Measured properties

formula, source, superconducting temperature [K]
"HfN (Fm-3m, rocksalt)", experimental, 6.92
"Er1.2Mo6Se8 (R-3, Chevrel)", experimental, 6.2
LaPt4Ge12 (filled skutterudite), experimental, 8.3
Tc, experimental, 8.2
"Tl(Sr0.5La0.5)2CuO5 (1201, nominal oxygen content, actual value not determined)", experimental, 40
SnMo6S8 (Chevrel phase), experimental, 13.3
UCo, experimental, 1.7
Nb3Au, experimental, 11
Ba0.6K0.4Fe2As2, experimental, 36.5
"Sr2Si3 (Cc type, tetragonal)", experimental, 0.55
"Bi (amorphous, film, approximate, quench-condensed on helium-cooled substrate)", experimental, 6
Nb (residual resistance ratio 0.035), experimental, 9.2
"B4Rh3.4Ru0.6 (I41/acd, tI72 (B4LuRu4 type))", experimental, 8.38
Tl2Ba2Ca2Cu3O10 (nominal oxygen content), experimental, 128
"Hg (solid, mean atomic mass 200.7)", experimental, 4.15
"Tl1.80Ba1.95La0.05CuO5.54 (polycrystal, as quenched)", experimental, 67